Table 5. Band gap of some solids
Material	Eg (eV)
CeRu4P12	0.08
RuGa2	0.42